composition	refractive index (lab-measured)
NaNO2 (Imm2, at 589 nm, β, greatest principal value)	1.65
Si3N4 (amorphous, film, 298 K)	2.1
CuCl (F-43m, at 589 nm, sphalerite)	1.93
MgFe2(PO4)2(OH)2(H2O)8 (at 589 nm, ushkovite, triclinic)	1.637
CaSi4Al2O12(H2O)4 (Cm, at 589 nm, laumontite, middle principal value)	1.52
SiC (F-43m, at 589 nm, 3C)	2.6525
Fe2(SO4)3(H2O)7 (P21/c, at 589 nm, kornelite, greatest principal value)	1.638
FePO4(H2O)2 (at 589 nm, strengite, greatest principal value)	1.745